composition	density (lab-measured) [g/cm³]
NiBr2 (R-3m, trigonal)	5.1
K2Sb(PO4)O2 (Pnma, orthorhombic, X-ray density from cell)	3.5
SbOCl (P21/c, X-ray density from cell)	4.4
NiSb (breithauptite, hexagonal)	8.7
CoAl2O4 (Fd-3m, spinel)	4.4
LiAlSi2O6 (spodumene, natural crystal with microfractures)	3.1
AgI (P63mc, wurtzite)	5.7
LuC2 (I4/mmm, CaC2 type)	8.7
Na4SiO4	2.6
NaAlSi2O6 (clinopyroxene)	3.3
Sr0.75Ba0.25Nb2O6 (4mm)	5.4
CrGa2S4 (Fd-3m, spinel)	4.3
Al4C3 (rhombohedral)	3
Tl2S5 (P212121, orthorhombic)	5.2
Re (initial density of shock-wave samples)	21
Ti2N	4.9